Laboratory data

In the laboratory, Cu7S4 (Pnma, anilite, calculated from X-ray cell) shows a density of 5.68 g/cm³. According to lab measurements, PdBiTe (P213, michenerite, X-ray density, approximate) has a density of 10 g/cm³. In the laboratory, U (Cmcm, α, 298 K) shows a density of 19.06 g/cm³. According to lab measurements, VO (Fm-3m, rock-salt, X-ray density, ignoring the lattice vacancies) has a density of 6.5 g/cm³. In the laboratory, Cu(UO2)2(PO4)2(H2O)12 (I4/mmm, torbernite, water content not fixed, 8-12 H2O per formula) shows a density of 3.22 g/cm³. In the laboratory, C (graphite, true (pore-free) density) shows a density of 2.26 g/cm³. According to lab measurements, Re (hcp) has a density of 21.04 g/cm³. In the laboratory, K2PdO2 (Immm, X-ray density) shows a density of 4.44 g/cm³. In the laboratory, La (Fm-3m, fcc) shows a density of 6.186 g/cm³. According to lab measurements, Gd3Ga5O12 (garnet, X-ray density, 298 K) has a density of 7.094 g/cm³. According to lab measurements, EuSi2 (tetragonal) has a density of 5.46 g/cm³. According to lab measurements, Na4Cd2Si3O10 (C2/c) has a density of 3.71 g/cm³. In the laboratory, SiO2 (silica-ZSM-48, microporous framework) shows a density of 1.997 g/cm³. In the laboratory, SrB6O10(H2O)2 (C2/c, veatchite) shows a density of 2.78 g/cm³. According to lab measurements, PbS (galena, specific gravity, rounded) has a density of 7.6 g/cm³. According to lab measurements, Cr23C6 (complex fcc) has a density of 6.75 g/cm³.